Reported measurements

Q: What melting point has been measured for Eu (Im-3m, bcc)?
A: 822 °C.

Q: What melting point has been measured for BaGeO3 (pseudowollastonite, congruent)?
A: 1250 °C.

Task: give the experimental result for Ag2S (α, cubic).
Answer: melting point 838 °C

Q: What melting point has been measured for K3VCl6?
A: 744 °C.

Q: What melting point has been measured for CaSiO3 (P-1, α (cyclowollastonite))?
A: 1540 °C.

Task: give the experimental result for AlBr3.
Answer: melting point 93 °C

Task: give the experimental result for Pt2Y.
Answer: melting point 1600 °C

Q: What melting point has been measured for NH4Cl (solid)?
A: 520 °C.